{"formula": "Cs2SO4 (I (high-temperature hexagonal))", "source": "experimental", "melting point [K]": 1278}